Measured properties

formula, source, unit cell
"Nb0.1V0.9 (arc-melted, annealed)", measured, a = 3.06 Å
Dy0.05Ta0.15W0.85O3 (orthorhombic perovskite), measured, "a = 5.297 Å, b = 5.374 Å, c = 3.774 Å"
Na3Th2F11 (cubic), measured, a = 5.62 Å
"LaTiO3 (powder, orthorhombic Pbnm, 298 K)", measured, "a = 5.633 Å, b = 5.614 Å, c = 7.94 Å"
CuTb3SiSe7 (hexagonal), measured, a = 10.412 Å
"Ti0.875Hf0.125H2 (δ (fcc), hydrogen-saturated, H/M = 2.0)", measured, a = 4.488 Å
"Cu3SbS3 (high skinnerite (α), high-temperature phase, above 121 C)", measured, "a = 7.81 Å, b = 10.25 Å, c = 6.59 Å"
CeSi2 (α-GdSi2 type), measured, "a = 4.19 Å, b = 4.13 Å, c = 13.92 Å"